Measured properties

- InP (cubic, 298 K): Knoop hardness (experimental) 535 kgf/mm²
- CaO (Fm-3m, rock salt): Knoop hardness (experimental) 550 kgf/mm²
- Ge (Fd-3m, diamond, 298 K): Knoop hardness (experimental) 800 kgf/mm²
- SiC: Knoop hardness (experimental) 1900 kgf/mm²
- Al2O3 (corundum, natural, impure): Knoop hardness (experimental) 2000 kgf/mm²
- B4C (rhombohedral): Knoop hardness (experimental) 4500 kgf/mm²
- AgCl: Knoop hardness (experimental) 10 kgf/mm²
- SiC (alpha, 100 g load, perpendicular to c-axis, in the basal plane, 293 K): Knoop hardness (experimental) 2755 kgf/mm²